{"formula": "CeO2(H2O)2 (298 K)", "source": "experimental", "formation enthalpy [kcal/mol]": -389}
{"formula": "CaHPO4 (298 K)", "source": "experimental", "formation enthalpy [kcal/mol]": -435}
{"formula": "Mg3Si2O5(OH)4 (serpentine, 298 K)", "source": "experimental", "formation enthalpy [kcal/mol]": -1018.8}
{"formula": "ThO2 (298 K)", "source": "experimental", "formation enthalpy [kcal/mol]": -292}
{"formula": "AlF3 (298.15 K)", "source": "experimental", "formation enthalpy [kcal/mol]": -360.2}
{"formula": "ThN (298 K)", "source": "experimental", "formation enthalpy [kcal/mol]": -93.5}
{"formula": "Ce2O3 (298 K)", "source": "experimental", "formation enthalpy [kcal/mol]": -445}
{"formula": "SbF3 (298 K)", "source": "experimental", "formation enthalpy [kcal/mol]": -216.6}
{"formula": "EuCl3 (298 K)", "source": "experimental", "formation enthalpy [kcal/mol]": -220.4}
{"formula": "CoP3 (298 K)", "source": "experimental", "formation enthalpy [kcal/mol]": -48.9}
{"formula": "NH4ClO4 (solid)", "source": "experimental", "formation enthalpy [kcal/mol]": -70}
{"formula": "CsOH (298 K)", "source": "experimental", "formation enthalpy [kcal/mol]": -97.2}
{"formula": "KN3", "source": "experimental", "formation enthalpy [kcal/mol]": -0.33}
{"formula": "Pb0.2Tl0.8 (solid solution, approximate composition of maximum)", "source": "experimental", "formation enthalpy [kcal/mol]": -0.65}
{"formula": "RbAl(SO4)2(H2O)3 (298 K)", "source": "experimental", "formation enthalpy [kcal/mol]": -797}
{"formula": "PbO2 (298 K)", "source": "experimental", "formation enthalpy [kcal/mol]": -66.12}
{"formula": "Pu(SO4)2 (298 K)", "source": "experimental", "formation enthalpy [kcal/mol]": -526}
{"formula": "LiF (298 K)", "source": "experimental", "formation enthalpy [kcal/mol]": -144.7}
{"formula": "Na2S2O3(H2O)5", "source": "experimental", "formation enthalpy [kcal/mol]": -613.65}
{"formula": "Ba(OH)2 (298 K)", "source": "experimental", "formation enthalpy [kcal/mol]": -217}
{"formula": "CrO2 (298 K)", "source": "experimental", "formation enthalpy [kcal/mol]": -139.2}
{"formula": "PdCl2 (298 K)", "source": "experimental", "formation enthalpy [kcal/mol]": -45.4}
{"formula": "K2S2O5 (298 K)", "source": "experimental", "formation enthalpy [kcal/mol]": -362.6}
{"formula": "LiAlSiO4 (eucryptite, 298 K)", "source": "experimental", "formation enthalpy [kcal/mol]": -507.1}
{"formula": "MnSiO3 (crystalline, 298 K)", "source": "experimental", "formation enthalpy [kcal/mol]": -315.7}
{"formula": "La2(SO4)3 (298 K)", "source": "experimental", "formation enthalpy [kcal/mol]": -939.8}
{"formula": "Mn(NH3)2I2 (298 K)", "source": "experimental", "formation enthalpy [kcal/mol]": -124.7}
{"formula": "Ga2Se3 (298 K)", "source": "experimental", "formation enthalpy [kcal/mol]": -105}
{"formula": "MgB2 (298 K)", "source": "experimental", "formation enthalpy [kcal/mol]": -13.3}
{"formula": "PuOCl (298 K)", "source": "experimental", "formation enthalpy [kcal/mol]": -222.8}
{"formula": "CsBr (298 K)", "source": "experimental", "formation enthalpy [kcal/mol]": -97.5}
{"formula": "UO2.92 (298 K)", "source": "experimental", "formation enthalpy [kcal/mol]": -292}